Zn4(OH)2(Si2O7)(H2O) (at 589 nm, hemimorphite, middle principal value) by measurement -> refractive index 1.617
Ge (at 193 nm, 298 K) by measurement -> refractive index 1.1
Mg6Al2CO3(OH)16(H2O)4 (at 589 nm, manasseite) by measurement -> refractive index 1.524
Ca3Fe4(OH)6(H2O)3(AsO4)4 (at 589 nm, arseniosiderite, least principal value) by measurement -> refractive index 1.815